Laboratory data

When YbMo6Se8 (hR15) is measured, the superconducting temperature is 6.2 K.
Researchers measured Sc11.055Mo22.445Nb33.5Hf11Zr11Ti11 (Im-3m, bcc, arc-melted, nominal composition) and found that its superconducting temperature is 4.4 K.
When FeSe (tetragonal β) is measured, the superconducting temperature is 8 K.
When Hg (solid, isotopically enriched, mean atomic mass 203.4) is measured, the superconducting temperature is 4.146 K.
When Nb3Rh0.95Pd0.05 (Pm-3n, Cr3Si type) is measured, the superconducting temperature is 2.49 K.
When YBa2Cu3O7 (film, zero resistance, transition width 6 K, epitaxial sputtered film on SrTiO3) is measured, the superconducting temperature is 84 K.
Researchers measured YBa2Cu3O6.7 (film, underdoped) and found that its superconducting temperature is 70 K.
Researchers measured YBa2Cu3O7 (film, electrodeposited on SrTiO3, oxygen content nominal) and found that its superconducting temperature is 80 K.